composition & method & saturation magnetisation [T] \\
\hline
SrAl0.4Fe11.4O19 (magnetoplumbite, M-type) & experiment & 0.329 \\
Sm2(Co0.7Fe0.3)17 (298 K) & experiment & 1.45 \\